{"formula": "Sm0.20Y0.80S (Fm-3m, polycrystal, NaCl type)", "source": "experimental", "bulk modulus [GPa]": 79.67}
{"formula": "C (graphite, 298 K)", "source": "experimental", "bulk modulus [GPa]": 33}
{"formula": "P (white, 298 K)", "source": "experimental", "bulk modulus [GPa]": 4.9}
{"formula": "LaF3", "source": "experimental", "bulk modulus [GPa]": 100}
{"formula": "InP (F-43m)", "source": "experimental", "bulk modulus [GPa]": 72.5}
{"formula": "FeO (Fm-3m, wüstite, isothermal)", "source": "experimental", "bulk modulus [GPa]": 153}
{"formula": "BeO (adiabatic)", "source": "experimental", "bulk modulus [GPa]": 220.1}
{"formula": "FeCO3 (siderite, isotropic polycrystal average)", "source": "experimental", "bulk modulus [GPa]": 123.7}
{"formula": "ZnS", "source": "experimental", "bulk modulus [GPa]": 77.1}
{"formula": "MgCr2O4 (Fd-3m, spinel)", "source": "experimental", "bulk modulus [GPa]": 189}
{"formula": "SrCO3 (Pnma, strontianite (aragonite type), adiabatic, from single-crystal stiffnesses, 298 K)", "source": "experimental", "bulk modulus [GPa]": 59}
{"formula": "Ge (isotropic aggregate from single-crystal elastic data)", "source": "experimental", "bulk modulus [GPa]": 76}